Experimental results

## HAl(UO2)4(AsO4)4(H2O)20 (tetragonal, calculated from X-ray cell)
Measured results
density: 3.2 g/cm³

## NaHF2
Measured results
density: 2.14 g/cm³

## SiO2 (quartz (rose quartz))
Measured results
density: 2.65 g/cm³

## Pt60Ni15P25 (amorphous, 298 K)
Measured results
density: 15.7 g/cm³

## FeNi2S4 (Fd-3m, spinel, from unit cell)
Measured results
density: 4.723 g/cm³

## Ca4Al6O12SO4 (ye'elimite)
Measured results
density: 2.61 g/cm³

## Cu(NH3)2Cl2 (298 K)
Measured results
density: 2.32 g/cm³

## ZnSe(N2H4) (hexagonal)
Measured results
density: 2.63 g/cm³

## CuFe2O4 (spinel, slow cooled)
Measured results
density: 5.35 g/cm³

## NaNO3 (soda niter, from specific gravity)
Measured results
density: 2.29 g/cm³

## NH4V(SO4)2(H2O)12 (298 K)
Measured results
density: 1.687 g/cm³

## CdTeO3 (cubic)
Measured results
density: 5.99 g/cm³